Pb0.6Ba0.4Nb2O6 (ceramic, tungsten bronze, poled ceramic) | experimental | piezoelectric coefficient d33 220 pC/N
KSr2Nb5O15 (ceramic, tungsten bronze, textured 90%, TGG) | experimental | piezoelectric coefficient d33 45 pC/N